Reported measurements

Experiments find that Re (Rydberg-Vinet fit, updated ruby pressure scale, 300 K) has a bulk modulus of 350.5 GPa.
Experiment gives Ca3Al2(SiO4)3 (grossular garnet, isothermal, 600 K) a bulk modulus of 160.3 GPa.
Experiment gives Na (isothermal) a bulk modulus of 6.04 GPa.
Experiment gives Ca3Cr2Si3O12 (powder, uvarovite, isothermal) a bulk modulus of 162 GPa.